formula	melting point (experimental) [°C]
S3N2O2	100.7